Measured properties

composition, source, diffusion coefficient [cm²/s]
"La0.95Sr0.05MnO3 (perovskite, tracer D*, pO2 1 atm, for O, 1173 K)", measured, 2.44e-13
"GaAs (Ga + 0.01% Zn source, surface concentration 1e18 cm-3, for Zn, 1273 K)", measured, 2e-12
"Fe (0-1.3 at% W, for W, 1553 K)", measured, 3.7e-10
"Na (polycrystal, for Na, 273 K)", measured, 1.34e-09
"Fe (Im-3m, α (bcc), for H, 1073 K)", measured, 0.00027
"Co (for Co, 1423 K)", measured, 1.78e-11
"KBr (excess potassium diffusing as colour centres, for K, 923 K)", measured, 0.00052
"Ni2Si (polycrystal, orthorhombic, volume diffusion, Ge tracer used in lieu of Si, for Ge, 1123 K)", measured, 7.5e-13